- CaS2O6(H2O)4 (hexagonal): unit cell (lab-measured) a = 12.41 Å, c = 18.72 Å
- PbSO3 (scotlandite): unit cell (lab-measured) a = 4.505 Å, b = 5.333 Å, c = 6.405 Å